Experimental results

Experiments find that RuO2 (P42/mnm, rutile, for Ru-O) has a bond length of 1.942 Å.